compound & method & elastic constant C66 [GPa] \\
\hline
SmAlO3 (orthorhombic perovskite, orthorhombic axes, Pbnm setting) & experiment & 94 \\
Co2SiO4 (300 K) & experiment & 64.8 \\
Fe2SiO4 (300 K) & experiment & 57.3 \\
KH2AsO4 & experiment & 6.63 \\
CaSO4(H2O)2 & experiment & 10.44 \\
Mg2GeO4 (olivine, 298 K) & experiment & 71 \\
LiNbO3 (from (c11-c12)/2) & experiment & 75 \\
Lu (P63/mmc, hcp, 147.4 K) & experiment & 28.5 \\
Co2SiO4 (500 K) & experiment & 62.8 \\
Ca3TaGa3Si2O14 (langasite type, 298 K) & experiment & 44.2 \\